Reported measurements

compound	volume thermal expansion coefficient (lab-measured) [10⁻⁶/K]
Li (273 to 373 K)	162
NaI (Fm-3m, rock salt, 295 K)	138
Pt (273 to 373 K)	26
TiO2	24
Mg2SiO4 (Pnma, forsterite)	31
KI	125
SrTiO3 (cubic perovskite, 1000 K)	36
Bi12GeO20 (cubic, 295 K)	40